compound, source, melting point [°C]
SrZrO3 (perovskite), measured, 2800
VF3, measured, 1400
"MoO3 (Pnma, orthorhombic)", measured, 802
K2S6, measured, 189